Measured properties

[lab-measured] CdAlInS4 (hexagonal): unit cell = a = 3.85 Å, c = 12.3 Å